Measurements on BN (pyrolytic, microwave, one of two anisotropic values) yield a static permittivity of 3.4.

By experiment, one obtains for Ca0.104Sr0.026Li0.435Nd0.435TiO3 (ceramic, perovskite, microwave frequency (GHz), over 98% dense) a static permittivity of 111.6.

By experiment, one obtains for InP (at THz frequencies) a static permittivity of 12.4.

Measurements on BaTiO3 (film, MOCVD film on Pt/Ti/ONO/Si) yield a static permittivity of 300.

Measurements on Ca2Zn4Ti15O36 (ceramic, at 10 GHz) yield a static permittivity of 47.

Measurements on Si (intrinsic, zero-frequency limit of measured n squared, free-carrier contribution excluded) yield a static permittivity of 11.695.

By experiment, one obtains for BeCO3 (at 0.2 MHz, 291 K) a static permittivity of 9.7.

Measurements on Al2O3 (ceramic, at 9 GHz) yield a static permittivity of 9.8.

By experiment, one obtains for LiGaO2 (unclamped, along a, 298 K) a static permittivity of 7.

Measurements on Eu3Ga5O12 (Ia-3d, garnet, 298 K) yield a static permittivity of 12.61.

By experiment, one obtains for Al2O3 (film, ALD gate film on Si, interface layer separated out, 1000 C rapid anneal) a static permittivity of 11.

By experiment, one obtains for Mg2Al4Si5O18 (ceramic, cordierite, at 1 MHz, commercial ceramic, density 2.40 g/cm3) a static permittivity of 5.